| compound | density [g/cm³], experimental |
|---|---|
| CsZnHoTe3 (calculated from X-ray cell, 153 K) | 5.847 |
| FeOOH (Cmcm, γ, lepidocrocite) | 3.97 |
| As2Se3 (amorphous) | 4.56 |
| BaBe(PO4)F (P1, babefphite, calculated from cell) | 4.325 |
| Lu2O3 | 9.41 |
| GaN (P63mc, hexagonal) | 6.109 |
| Mg (approximate, given as specific gravity) | 1.7 |
| Ca2Mn(PO4)2(H2O)2 (P-1, fairfieldite, X-ray density) | 3.095 |
| Ce2(SO4)3(H2O)8 (Cmce) | 2.89 |
| Na1.67Mg0.67Al10.33O17 (β''-Al2O3) | 3.299 |
| Tl2Mn2(SO4)3 (P213, langbeinite) | 5.015 |
| CdCe2S4 (I-43d, Th3P4 type, directly measured) | 5.24 |
| CuSiF6(H2O)4 (monoclinic) | 2.56 |
| Cu(NH3)2(NO3)2 | 2.29 |
| Rb2Hg6S7 | 6.65 |
| KReO4 (I41/a, tetragonal) | 4.68 |
| Mg3Al2Si3O12 (Ia-3d, garnet, 298 K) | 3.561 |
| Ag0.597Pd0.403 | 11 |
| Tm (at STP) | 9.318 |
| Al4Si4O10(OH)8 (kaolin, triclinic, specific gravity of mineral) | 2.6 |
| CsV3(H2O)2(B2P4O16(OH)4) (monoclinic) | 3.161 |
| Fe2B (tetragonal) | 7.32 |
| BaTiO3 (perovskite type) | 6.039 |
| MnO2 (nsutite (γ-MnO2), calculated from cell; natural, about 6-7% Mn2+ with OH) | 4.86 |